Measured properties

- Ir: linear thermal expansion coefficient (measured) 5.7 10⁻⁶/K
- Si3N4 (ceramic, pressureless sintered, with sintering aids, 298 to 1273 K): linear thermal expansion coefficient (measured) 3.4 10⁻⁶/K
- Zr2O(PO4)2 (α, mean linear): linear thermal expansion coefficient (measured) 2.5 10⁻⁶/K
- Cu (polycrystal, electrodeposited, fluoborate bath, 293 to 673 K): linear thermal expansion coefficient (measured) 18 10⁻⁶/K